Values from experiment

CuSO4(H2O)5 (water H2O(6), second H, for O-H) by measurement -> bond length 1 Å
SiO2 (amorphous, fused silica, for Si-O) by measurement -> bond length 1.62 Å
NbS3 (P-1, type I, triclinic, short distance of Nb-Nb pair along b, for Nb-Nb) by measurement -> bond length 3.037 Å
NaAlSi3O8 (low albite, mean of four bonds, tetrahedral Al site T10, for Al-O) by measurement -> bond length 1.75 Å
CuCl2(H2O)2 (two short bonds of distorted octahedron, for Cu-Cl) by measurement -> bond length 2.29 Å
P3N3Br6 (cyclic trimer, for P-N) by measurement -> bond length 1.58 Å
Ti1.023S2 (P-3m1, CdI2 type, for Ti-S) by measurement -> bond length 2.427 Å
Zn(H2O)6Zn3(Re6Se8(CN)6)2(H2O)18 (mean distance, for Re-Se) by measurement -> bond length 2.525 Å
Xe (fcc, for Xe-Xe) by measurement -> bond length 4.33 Å
LiZr2(PO4)3 (P21/c, β′, mean of four Li-O bonds in tetrahedral site, for Li-O) by measurement -> bond length 2.02 Å
Ba3Ge4C2 (within [C2]2- units, for C-C) by measurement -> bond length 1.2 Å
NH4H2PO4 (for N-H) by measurement -> bond length 1 Å
Ni (fcc, for Ni-Ni) by measurement -> bond length 2.48 Å
Al2SiO5 (andalusite, mean of six, M1 site, for Al-O) by measurement -> bond length 1.935 Å
Sm2(SO4)3(H2O)8 (to O(10), one of eight Sm-O, for Sm-O) by measurement -> bond length 2.467 Å
Zn(CN)2 (P-43m, for Zn-C) by measurement -> bond length 1.923 Å
Pd4S (P-421c, shorter of two Pd-S distances, for Pd-S) by measurement -> bond length 2.34 Å
Cu (derived from lattice constant, for Cu-Cu) by measurement -> bond length 2.556 Å
ScF3 (ReO3 type, for Sc-F) by measurement -> bond length 2.02 Å
Ca6(Si2O7)(SiO4)(OH)2 (P-1, cement phase Y, triclinic, shortest, error about 0.05 A, for Ca-O) by measurement -> bond length 2.29 Å
Li0.48V2O5 (β', shortest V-O distance, for V-O) by measurement -> bond length 1.5 Å
NiSb2 (for Sb-Sb, 298 K) by measurement -> bond length 2.883 Å
Pu6Co (I4/mcm, U6Mn type, for Co-Co) by measurement -> bond length 2.66 Å
GdFe2 (Laves phase, for Gd-Gd) by measurement -> bond length 3.18 Å